{"formula": "BaTiO3 (tetragonal, single-domain, along c)", "source": "measured", "piezoelectric coefficient d33 [pC/N]": 90}
{"formula": "CdSe (P63mc, wurtzite)", "source": "measured", "piezoelectric coefficient d33 [pC/N]": 7.8}